Experimental results

TiBr4 (II (birefringent)) by measurement -> melting point 312.8 K
Ga2Te3 (congruent melting point at 59.85 at.% Te) by measurement -> melting point 1071 K
Na2SiO3 (congruent) by measurement -> melting point 1362 K
Cs2SO4 (I (high-temperature hexagonal)) by measurement -> melting point 1278 K